Table 8. Band gap of some solids
Material	E_g (eV)
YNi5	0
B2OsY	0